formula	transition pressure (measured) [GPa]
InP (Fm-3m, NaCl type, to Cmcm structure, continuous transition)	28
Y (R-3m, Sm-type, to dhcp, approximate, on compression, 298 K)	26
PbS (Fm-3m, NaCl type, to CsCl type (coordination 6 to 8))	21.5
Nd (hR24, to hP3)	35
NH4NO3 (solid, between phases II and III, 338.2 K)	0.0785
Pb2ScTaO6	1.9
KCl (Fm-3m, B1 (NaCl structure), to B2 (CsCl structure), under shock compression, approximate)	2
KCN (between modifications I and II, 423 K)	0.3923
CaAl2Si2O8 (P-1, anorthite, P-1, to I-1 anorthite, continuous; Al,Si-disordered sample, QOD = 0.78)	4.8
HgAl2Se4 (I-4, defect chalcopyrite, to disordered NaCl-type structure)	13
CoCrFeMnNi (fcc, to hcp, helium medium)	22.1
GaP (to metallic phase, 298 K)	22
RbCl (Fm-3m, rocksalt, to CsCl structure)	0.5
Te (second transition)	4.413
Fe (Im-3m, bcc, to hcp, on loading, 298 K)	11
Se (monoclinic, metallization)	23
KHSO4 (II, to IV, 393 K)	0.2819
SiO2 (quartz, to coesite, talc-boron nitride-pyrophyllite cell, 1673 K)	3.75
AlPO4 (P3221, α (berlinite), to orthorhombic Cmcm, approximate)	13
CrO2 (P42/mnm, rutile, to CaCl2 type)	12.2
KHSO4 (between modifications II and IV, 433 K)	0.2295
Sr (bcc, to Sr III, approximate)	26
CaO (Fm-3m, NaCl type, to CsCl type (coordination 6 to 8))	61
CdGeAs2 (chalcopyrite, 298 K)	5.9